{"formula": "SiC (ceramic, α (6H with 4H and 15R), pressureless sintered with B and C additives, not fully dense, 323 K)", "source": "experimental", "thermal conductivity [W/(m K)]": 53.6}
{"formula": "NaOH (solid phase)", "source": "experimental", "thermal conductivity [W/(m K)]": 0.9}
{"formula": "Au (highest-purity specimen, 1200 K)", "source": "experimental", "thermal conductivity [W/(m K)]": 262}
{"formula": "BeO (ceramic, unirradiated, 673 K)", "source": "experimental", "thermal conductivity [W/(m K)]": 125}
{"formula": "CrB2 (hexagonal, 293 K)", "source": "experimental", "thermal conductivity [W/(m K)]": 22.19}
{"formula": "Pt (pure, 83.15 K)", "source": "experimental", "thermal conductivity [W/(m K)]": 77.921}
{"formula": "LiF (vacuum grown, 307 K)", "source": "experimental", "thermal conductivity [W/(m K)]": 11.7}
{"formula": "SiO2 (amorphous, highest-purity specimen, 1000 K)", "source": "experimental", "thermal conductivity [W/(m K)]": 2.6}